- Al2SO6(H2O)9 (aluminite): density (measured) 1.8 g/cm³
- Be3Al2(SiO3)6 (P6/mcc, beryl): density (measured) 2.77 g/cm³
- Mo2B5 (theoretical density): density (measured) 7.45 g/cm³
- ZnTe (F-43m, zincblende): density (measured) 5.639 g/cm³
- S (native sulfur, from specific gravity): density (measured) 2.1 g/cm³
- Al2O3 (ceramic, 99.8% pure, zero porosity, 293 K): density (measured) 3.96 g/cm³
- Mo (polycrystal, recrystallized): density (measured) 10.2 g/cm³
- K6Sm4(SO4)9(H2O)8 (C2/c, monoclinic, 298 K): density (measured) 3.18 g/cm³
- MnO2 (pyrolusite): density (measured) 5.233 g/cm³
- CsGa(SO4)2(H2O)12: density (measured) 2.113 g/cm³
- GdPb2BiS5 (orthorhombic, experimental density): density (measured) 6.81 g/cm³
- KH4F5 (I41/a, scheelite type, X-ray density): density (measured) 1.7 g/cm³
- BiOCl (described as amorphous, 288 K): density (measured) 7.72 g/cm³
- Pb (polycrystal, cast): density (measured) 11.215 g/cm³
- CaBr2 (298 K): density (measured) 3.4 g/cm³
- Cu (specific gravity): density (measured) 8.9 g/cm³
- Tm2S3 (novel type, after shock compression): density (measured) 6.06 g/cm³
- TlFeS2 (raguinite, from X-ray cell): density (measured) 6.33 g/cm³
- CsMnBr3 (P63/mmc, CsNiCl3 type): density (measured) 4.34 g/cm³
- NaSr3Al3F16 (jarlite): density (measured) 3.93 g/cm³
- K2ZrSi2O7 (khibinskite, natural mineral): density (measured) 3.4 g/cm³
- CuInS2 (1148 K): density (measured) 4.7 g/cm³
- BaS4(H2O) (orthorhombic): density (measured) 2.99 g/cm³
- Cr3C2 (directly measured density): density (measured) 6.68 g/cm³